Reported measurements

## InAs (with GaSb, GaSb's edge is higher)
Experimental results
size of the valence band offset: 0.5 eV

## GaAs (p-GaAs/undoped AlGaAs/p-GaAs double heterostructure, zero bias, with Al0.38Ga0.62As, GaAs's edge is higher)
Experimental results
size of the valence band offset: 0.19 eV

## InN ((0001) face, with GaN)
Experimental results
size of the valence band offset: 0.59 eV

## GaAs (average over several faces, amorphous and crystalline Ge, with Ge)
Experimental results
size of the valence band offset: 0.49 eV

## GaP (with Si)
Experimental results
size of the valence band offset: 0.8 eV

## CuInSe2 ((001) face, CdS on decapped CuInSe2(001), with CdS)
Experimental results
size of the valence band offset: 0.79 eV

## GaSb (F-43m, zincblende, with AlSb, GaSb's edge is higher)
Experimental results
size of the valence band offset: 0.4 eV

## HfO2 (film, with Si, Si's edge is higher)
Experimental results
size of the valence band offset: 3.25 eV

## GaSb ((110) face, amorphous Si on GaSb(110), with Si, Si's edge is higher)
Experimental results
size of the valence band offset: 0.05 eV

## CuInSe2 (chalcopyrite, with CdS)
Experimental results
size of the valence band offset: 0.8 eV

## Lu2O3 (film, oxide grown by ALD, with Ge, Ge's edge is higher)
Experimental results
size of the valence band offset: 2.9 eV

## GaN (film, GaN grown on AlN, approximate, with AlN, GaN's edge is higher)
Experimental results
size of the valence band offset: 0.6 eV

## In0.5Ga0.5P (with GaAs, GaAs's edge is higher)
Experimental results
size of the valence band offset: 0.38 eV

## PbTiO3 (with SrTiO3, PbTiO3's edge is higher)
Experimental results
size of the valence band offset: 1.1 eV

## GaSb (with InAs)
Experimental results
size of the valence band offset: 0.51 eV

## BeTe (film, with ZnSe, BeTe's edge is higher)
Experimental results
size of the valence band offset: 0.9 eV

## InAs ((100) face, 15 A InAs film on GaAs, with GaAs, InAs's edge is higher)
Experimental results
size of the valence band offset: 0.17 eV

## InP (with Ge, Ge's edge is higher)
Experimental results
size of the valence band offset: 0.64 eV

## Si (unstrained, derived from SiGe alloy core levels assumed as reference, with Ge)
Experimental results
size of the valence band offset: 0.78 eV

## CdSe (with ZnTe)
Experimental results
size of the valence band offset: 0.64 eV

## Zn0.85Mg0.15O (film, sputtered (Zn,Mg)O, with CuIn0.7Ga0.3Se2, CuIn0.7Ga0.3Se2's edge is higher)
Experimental results
size of the valence band offset: 2.3 eV

## Ga0.7Al0.3As (with GaAs, GaAs's edge is higher, 300 K)
Experimental results
size of the valence band offset: 0.132 eV

## La2O3 (film, with Si, Si's edge is higher)
Experimental results
size of the valence band offset: 3 eV

## SiO2 (amorphous, film, PEALD SiO2 deposited at 300 °C, with Ga2O3, Ga2O3's edge is higher)
Experimental results
size of the valence band offset: 0.43 eV

## Si (amorphous, film, hole barrier from silicon into the oxide, with SiO2, Si's edge is higher)
Experimental results
size of the valence band offset: 4.9 eV

## Ge ((100) face, pseudomorphic, strained Ge on Si substrate, with Si, Ge's edge is higher)
Experimental results
size of the valence band offset: 0.83 eV

## Zn0.83Mg0.17O (film, sputtered (Zn,Mg)O, with CuIn0.7Ga0.3Se2, CuIn0.7Ga0.3Se2's edge is higher)
Experimental results
size of the valence band offset: 2.2 eV

## GaAs (with Ge)
Experimental results
size of the valence band offset: 0.49 eV

## LaAlO3 (with BaSnO3, LaAlO3's edge is higher)
Experimental results
size of the valence band offset: 0.5 eV

## ZnSe (film, (001) face, zincblende, Zn-rich interface, MBE-grown, with GaAs, GaAs's edge is higher)
Experimental results
size of the valence band offset: 1.2 eV

## GaP ((110) face, amorphous Ge on GaP(110), with Ge)
Experimental results
size of the valence band offset: 0.8 eV

## CdTe (alpha-Sn, with Sn)
Experimental results
size of the valence band offset: 1 eV